Experiments find that Ta6I14 (average M-M distance within the M6 cluster, for Ta-Ta) has a bond length of 2.9 Å.
Experiment gives Fe2GeS4 (mean M-X distance, for Fe-S) a bond length of 2.534 Å.
Experiment gives KCl (fcc, for K-Cl) a bond length of 3.15 Å.
Experiments find that CaTe (for Ca-Te) has a bond length of 3.173 Å.